Measured properties

Researchers measured LiCaAlF6 (P-31c, colquiriite, Cr3+-doped laser crystal) and found that its refractive index is 1.39.

Researchers measured Na4Fe2(SO4)4(OH)2(H2O)3 (at 589 nm, metasideronatrite, least principal value) and found that its refractive index is 1.543.

Researchers measured NaAl3(PO4)2(OH)4 (brazilianite, mean over polarisations) and found that its refractive index is 1.613.

Researchers measured CeBr3 (at 380 nm) and found that its refractive index is 2.09.